Laboratory data

When MgMn2O4 (spinel, mean value) is measured, the linear thermal expansion coefficient is 8.7 10⁻⁶/K. Researchers measured SiO2 (amorphous, bulk fused silica) and found that its linear thermal expansion coefficient is 0.55 10⁻⁶/K.